Reported measurements

[experimental] Pb5(PO4)3Cl (P63/m, pyromorphite): unit cell = a = 9.99 Å, c = 7.33 Å
[experimental] NaAl(SO4)2 (monoclinic): unit cell = a = 7.9 Å, b = 5 Å, c = 7.11 Å
[experimental] Ni3Si (cubic): unit cell = a = 3.5 Å
[experimental] Ca0.163Fe0.718Mg1.05Ti0.026Al0.043(Al0.017Si1.983)O6 (pigeonite, natural lunar crystal): unit cell = a = 9.68 Å, b = 8.9 Å, c = 5.23 Å
[experimental] NdNiGa (TiNiSi type): unit cell = a = 7.04 Å, b = 4.4 Å, c = 7.38 Å
[experimental] K4Co7O14 (P63/m, powder, ordered P2-type supercell): unit cell = a = 7.52 Å, c = 12.37 Å
[experimental] Pb3SO6 (γ, orthorhombic, 973 K): unit cell = b = 11.96 Å
[experimental] Ti: unit cell = a = 2.95 Å, c = 4.69 Å
[experimental] FeIn2S4 (Fd-3m, spinel): unit cell = a = 10.63 Å
[experimental] CrP (MnP type (B31)): unit cell = b = 5.36 Å, c = 3.12 Å
[experimental] Ca2.4Sr0.6Co4O9 (ceramic, misfit-layered cobaltite, rock-salt sublattice of misfit structure, oxygen content 9+delta): unit cell = b = 4.64 Å
[experimental] CaBPO5 (trigonal): unit cell = a = 6.68 Å